Reported measurements

## MgO (polycrystal, hot-pressed, specimen density 3.574 g/cm3, 298 K)
Measured results
shear modulus: 129.6 GPa

## K
Measured results
shear modulus: 1.3 GPa

## Ta
Measured results
shear modulus: 69.2 GPa

## W (bcc, single-crystal <111> shear, (c11-c12+c44)/3, along [111])
Measured results
shear modulus: 157 GPa